Laboratory data

composition, source, hole mass [m_e]
"CdS (P63mc, wurtzite, top valence band (Γ9), in the basal plane)", experimental, 0.7
"Sb2Te2.9Se0.1 (8.2e+19 carriers per cm³, density-of-states, first valence band extremum (md1), p-type, 100 K)", experimental, 0.5
"GaP (F-43m, zincblende, heavy holes)", experimental, 0.5
GaP (heavy holes), experimental, 0.56
"InAs (density-of-states, 300 K)", experimental, 0.41
"Sn (gray tin, diamond)", experimental, 0.2
"SiC (α, averaged hole mass)", experimental, 1
"Ge (diamond structure, light holes)", experimental, 0.043
"InP (F-43m, zincblende, density-of-states, heavy holes)", experimental, 0.69
GaAs (averaged), experimental, 0.5
"Bi (semimetal, T-point hole pocket, along c, 4.2 K)", experimental, 0.69
"InSb (cubic, heavy holes)", experimental, 0.42
GaP (298 K), experimental, 0.5
"PbTe (Fm-3m, NaCl type, transverse, 4.2 K)", experimental, 0.025
"PtSb2 (Pa-3, cubic, ellipsoid parallel mass, longitudinal)", experimental, 0.17
"Mg3Sb2 (hexagonal, density-of-states)", experimental, 0.57